Band gap
- In0.75Tl0.25: 0 eV
- TlS₂: 1.4 eV